Values from experiment

Fe3S (zero-pressure value from fit to data up to 43 GPa, 300 K) by measurement -> bulk modulus 170 GPa
Rb (isothermal) by measurement -> bulk modulus 2.6 GPa